Experimental results

Researchers measured Na (Im-3m, bcc, 273 to 368 K) and found that its volume thermal expansion coefficient is 213 10⁻⁶/K.
When CsI (Pm-3m, CsCl type) is measured, the volume thermal expansion coefficient is 138 10⁻⁶/K.
When SiO2 (quartz, 298 K) is measured, the volume thermal expansion coefficient is 36 10⁻⁶/K.
Researchers measured KClO3 (P21/m, monoclinic, 195 to 294 K) and found that its volume thermal expansion coefficient is 220 10⁻⁶/K.
When Al4.5Si1.5O9.75 (Pbam, mullite, 573 to 1273 K) is measured, the volume thermal expansion coefficient is 16 10⁻⁶/K.
When Al2SiO5 (Pnma, sillimanite, 298 to 1173 K) is measured, the volume thermal expansion coefficient is 15 10⁻⁶/K.
Researchers measured K2SO4 (195 to 294 K) and found that its volume thermal expansion coefficient is 126 10⁻⁶/K.
Researchers measured Er2Mo3O12 (orthorhombic, 473 to 1073 K) and found that its volume thermal expansion coefficient is -18 10⁻⁶/K.
Researchers measured SiO2 (amorphous, vitreous silica, 298 K) and found that its volume thermal expansion coefficient is 1.5 10⁻⁶/K.
When MgMnSiO4 (Pnma, olivine, 293 to 1273 K) is measured, the volume thermal expansion coefficient is 35 10⁻⁶/K.
When Cu (800 K) is measured, the volume thermal expansion coefficient is 61 10⁻⁶/K.
Researchers measured Mg2SiO4 (Pnma, forsterite, 296 to 1873 K) and found that its volume thermal expansion coefficient is 44 10⁻⁶/K.
When Al2SiO5 (kyanite, 293 to 673 K) is measured, the volume thermal expansion coefficient is 24 10⁻⁶/K.
When SiO2 (amorphous, fused quartz, 273 K) is measured, the volume thermal expansion coefficient is 1.5 10⁻⁶/K.
Researchers measured ZrW2O8 (Pa-3, cubic, disordered, 450 to 1050 K) and found that its volume thermal expansion coefficient is -13 10⁻⁶/K.
Researchers measured PbS (galena, 273 to 373 K) and found that its volume thermal expansion coefficient is 56 10⁻⁶/K.